Another example is LiAlB14, with a band gap of approximately 1.82 eV. LiC12 is metallic, so its band gap is 0 eV.